| compound | magnetic order, measured |
|---|---|
| MnSn2 (I4/mcm, CuAl2 (C16) type, sinusoidally modulated moment below 73 K) | antiferromagnetic |
| PbVO3 (tetragonal perovskite, two-dimensional) | antiferromagnetic |
| Pr1.875Ce0.125CuO4 | antiferromagnetic |
| Ba4Zn2Fe36O60 (U-type hexaferrite) | ferrimagnetic |
| Ba2FeF6 | antiferromagnetic |
| CaCu3Ge4O12 (A-site-ordered quadruple perovskite) | ferromagnetic |
| Fe1.3Ti0.7O3 (R-3, polycrystal, ilmenite, 78 K) | ferrimagnetic |
| CeCu2Si2 | antiferromagnetic |
| FeOOH (goethite, weak parasitic ferromagnetism) | antiferromagnetic |
| FeV (Pm-3m, CsCl type) | ferromagnetic |
| (FeCl)LaNb2O7 | antiferromagnetic |
| Li2VOGeO4 (collinear structure) | antiferromagnetic |
| NiMn (tetragonal L1_0) | antiferromagnetic |
| TlMnF4 (powder) | antiferromagnetic |
| Fe2O3 (hematite (α), spin-canted, with weak parasitic ferromagnetism) | antiferromagnetic |
| Ba3Zn2Fe24O41 (Z-type hexaferrite) | ferrimagnetic |
| NpAs2 (P4/nmm, ZrSiS type, antiferromagnetic between 18 and 52 K) | ferromagnetic |
| EuTi0.8Nb0.2O3 | ferromagnetic |
| Tm3Fe5O12 (Ia-3d, garnet) | ferrimagnetic |
| LaVO3 | antiferromagnetic |
| Dy2NiGe3 (polycrystal, AlB2-derived hexagonal) | antiferromagnetic |
| NdRh4B4 | antiferromagnetic |
| Rb2MnBr4(H2O)2 | antiferromagnetic |
| Mn1.8Sn (P63/mmc, Ni2In type, inferred from magnetisation and susceptibility) | ferrimagnetic |